Experiment gives V (1200 K) a thermal conductivity of 41.2 W/(m K).
Experiment gives Al (engineering material) a thermal conductivity of 202 W/(m K).
Experiments find that GaAs (298 K) has a thermal conductivity of 58 W/(m K).
Experiments find that Se (amorphous, at about the glass transition, 304 K) has a thermal conductivity of 0.72 W/(m K).
Experiments find that MoSe2 (film, exfoliated, 45 nm thick, in the basal plane, 300 K) has a thermal conductivity of 11.1 W/(m K).
Experiments find that CaMg(CO3)2 (R-3, dolomite, average over directions) has a thermal conductivity of 5.51 W/(m K).
Experiment gives CeO2 (ceramic, 400 K) a thermal conductivity of 9.58 W/(m K).
Experiment gives TiO2 (ceramic, 293 K) a thermal conductivity of 6 W/(m K).
Experiments find that NaCl (polycrystal, rock salt, pressed at 8,000 atm, 273 K) has a thermal conductivity of 6.3 W/(m K).
Experiment gives Be3Al2Si6O18 (emerald, Cr3+-doped laser crystal, 298 K) a thermal conductivity of 5.6 W/(m K).
Experiment gives Ag (298 K) a thermal conductivity of 427 W/(m K).
Experiment gives Ag (273 K) a thermal conductivity of 417 W/(m K).
Experiments find that BeO (P63mc, wurtzite, average of c and a axis values, 300 K) has a thermal conductivity of 370 W/(m K).
Experiment gives ZrC0.903 (293 K) a thermal conductivity of 11.6 W/(m K).
Experiments find that Mg (293 K) has a thermal conductivity of 154 W/(m K).
Experiment gives Sn24P19.3Br2I6 (clathrate) a thermal conductivity of 0.5 W/(m K).